Al2Cu (Θ, tI12) by measurement -> unit cell a = 6.06 Å
ZrC (precipitate in Fe-Ga-Al alloy) by measurement -> unit cell a = 4.703 Å
Se (orthorhombic (Se7 rings)) by measurement -> unit cell a = 26.32 Å, b = 6.88 Å, c = 4.34 Å
VO(OH)2 (duttonite) by measurement -> unit cell a = 8.8 Å, b = 3.95 Å, c = 5.96 Å
Ca3(SiO3OH)2(H2O)2 (afwillite) by measurement -> unit cell a = 16.27 Å, b = 5.632 Å, c = 13.23 Å
K2UO4 (I4/mmm, K2NiF4 type) by measurement -> unit cell a = 4.332 Å, c = 13.138 Å
Cu2GeS3 (α, tetragonal, doubled c cell) by measurement -> unit cell a = 5.32 Å, c = 10.41 Å
MoC (γ, hexagonal) by measurement -> unit cell c = 2.84 Å
ThAl3 (P63/mmc, powder, Ni3Sn type) by measurement -> unit cell a = 6.499 Å, c = 4.626 Å
CoSn (P6/mmm, B35 (PtTl type)) by measurement -> unit cell a = 5.279 Å, c = 4.259 Å
NaAlSi3O8 (low-albite, Al/Si ordered) by measurement -> unit cell a = 8.14 Å, b = 12.79 Å, c = 7.16 Å
CoGaMnO4 (spinel) by measurement -> unit cell a = 8.33 Å
Fe (Im-3m, bcc, high-temperature, above 1394 C) by measurement -> unit cell a = 2.932 Å
IrSi (MnP type) by measurement -> unit cell a = 6.286 Å, b = 5.569 Å, c = 3.217 Å
YNi2B2C (I4/mmm, approximate) by measurement -> unit cell a = 3.52 Å
LiI (Fm-3m, rock-salt) by measurement -> unit cell a = 6.05 Å
TiO2 (tetragonal) by measurement -> unit cell a = 4.6 Å, c = 2.96 Å
Gd6Si2.5S14 (hexagonal) by measurement -> unit cell a = 9.87 Å, c = 5.71 Å
Sc13C10 (Sc13C10 type, cubic, 298 K) by measurement -> unit cell a = 8.527 Å
Th0.072Tb0.928O1.62 (face-centred cubic) by measurement -> unit cell a = 10.684 Å
Cr2UO6 (powder) by measurement -> unit cell a = 4.988 Å, c = 4.62 Å
MgFeNbO5 (pseudobrookite, Cmcm setting, 293 K) by measurement -> unit cell a = 3.777 Å, b = 9.986 Å, c = 10.187 Å
Sr2DyMoO6 (double perovskite) by measurement -> unit cell a = 5.801 Å, b = 5.837 Å, c = 8.217 Å
Mo2N by measurement -> unit cell a = 4.169 Å